Experiment gives B a cohesive energy of 133.8 kcal/mol.
Experiments find that Er (enthalpy of formation of gaseous atoms at 298 K, 298 K) has a cohesive energy of 75.8 kcal/mol.
Experiments find that Ag (heat of evaporation from the solid at high temperature, 923 to 1003 K) has a cohesive energy of 64 kcal/mol.
Experiments find that ZnO (four-coordinate structure) has a cohesive energy of 174 kcal/mol.
Experiment gives Yb (enthalpy of atomization at 298 K, 298 K) a cohesive energy of 36.35 kcal/mol.
Experiments find that Hf (298 K) has a cohesive energy of 145 kcal/mol.
Experiment gives CaO (six-coordinate structure) a cohesive energy of 254 kcal/mol.
Experiment gives Mg (0 K) a cohesive energy of 35.313 kcal/mol.
Experiment gives Tb (P63/mmc, hcp, heat of sublimation) a cohesive energy of 93.96 kcal/mol.
Experiments find that Mo (Im-3m, bcc, heat of sublimation) has a cohesive energy of 158 kcal/mol.
Experiments find that U (heat of sublimation) has a cohesive energy of 117 kcal/mol.
Experiment gives Zn (heat of atomization) a cohesive energy of 31.19 kcal/mol.
Experiment gives Mo (Im-3m, bcc, heat of sublimation) a cohesive energy of 158.2 kcal/mol.
Experiment gives Au (Fm-3m, fcc, heat of atomization at 25 C, 298 K) a cohesive energy of 84.7 kcal/mol.
Experiment gives Li (latent heat of vaporization) a cohesive energy of 36 kcal/mol.
Experiment gives Fe (heat of sublimation, 298 K) a cohesive energy of 96.7 kcal/mol.
Experiment gives Dy (hcp, heat of sublimation at 25 C, 298 K) a cohesive energy of 69.41 kcal/mol.
Experiments find that Ga (enthalpy of atomization at 298 K, 298 K) has a cohesive energy of 65.4 kcal/mol.
Experiments find that Yb (enthalpy of atomisation at 298 K, 298 K) has a cohesive energy of 37 kcal/mol.
Experiments find that Pr has a cohesive energy of 85 kcal/mol.
Experiment gives Co (heat of vaporization to atoms) a cohesive energy of 105 kcal/mol.
Experiments find that Sc (heat of sublimation to free atoms, 298 K) has a cohesive energy of 93 kcal/mol.
Experiments find that Xe (solid, internal heat of sublimation, 0 K) has a cohesive energy of 3.79 kcal/mol.
Experiments find that Co (α, heat of sublimation at 25 C, 298 K) has a cohesive energy of 105 kcal/mol.